Table 6. Band-gap energy of some solids
Material	$E_g$ (eV)
zirconium monoboride	0
trinickel boride	0
Bi₄B₂O₉	3.02
LaPd₂B₂C	0
Bi₂O₂(BO₂(OH))	2.85
strontium hexaboride (SrB₆)	1.0